Reported measurements

As measured, Cs2O (atomization enthalpy at 298 K, from measured heats, 298 K) is found to have a cohesive energy of 2.47 eV per atom. As measured, Pd (heat of sublimation at 298 K, 298 K) is found to have a cohesive energy of 3.91 eV per atom. F (solid, 0 K) was studied experimentally, and its cohesive energy equals 0.77 eV per atom. As measured, Cs (sublimation energy) is found to have a cohesive energy of 0.78836 eV per atom. As measured, WO2.90 (monoclinic, 0 K) is found to have a cohesive energy of 6.3402 eV per atom. As measured, Hf (enthalpy of sublimation) is found to have a cohesive energy of 6.23 eV per atom. Ho (0 K) was studied experimentally, and its cohesive energy equals 3 eV per atom. As measured, Cu (heat of sublimation) is found to have a cohesive energy of 3.53 eV per atom. Au (0 K) was studied experimentally, and its cohesive energy equals 3.81 eV per atom. VO1.24 (cubic, 0 K) was studied experimentally, and its cohesive energy equals 6.1941 eV per atom. As measured, B4C (rhombohedral, atomization energy from thermochemical data at 298 K, 298 K) is found to have a cohesive energy of 6.36 eV per atom. As measured, NaCl (enthalpy of atomisation) is found to have a cohesive energy of 3.34 eV per atom. As measured, Ge is found to have a cohesive energy of 3.9 eV per atom. As measured, Na (heat of sublimation) is found to have a cohesive energy of 1.1231 eV per atom. Cu (sublimation enthalpy at 298 K, 298 K) was studied experimentally, and its cohesive energy equals 3.67 eV per atom. As measured, TiTe2 is found to have a cohesive energy of 3.84 eV per atom. CrCl3 was studied experimentally, and its cohesive energy equals 3.19 eV per atom. CoF3 was studied experimentally, and its cohesive energy equals 3.77 eV per atom. As measured, Ge (heat of atomization) is found to have a cohesive energy of 3.88 eV per atom. As measured, Nb (bcc, sublimation enthalpy, 298 K) is found to have a cohesive energy of 7.46 eV per atom. CsF was studied experimentally, and its cohesive energy equals 3.6 eV per atom. Rh (heat of condensation) was studied experimentally, and its cohesive energy equals 5.6 eV per atom. Cs (standard enthalpy of sublimation) was studied experimentally, and its cohesive energy equals 0.79 eV per atom. As measured, MoO3 (rhombic, 0 K) is found to have a cohesive energy of 5.5367 eV per atom.